formula & method & cohesive energy [kJ/mol] \\
\hline
Na (atomisation enthalpy at 298.15 K, 298.15 K) & experiment & 109 \\
K (standard enthalpy of sublimation) & experiment & 89 \\